What is the band gap of In2S3? It is around 2.0 eV.

It takes about 0.8 eV to lift an electron across the band gap of Rh2S3.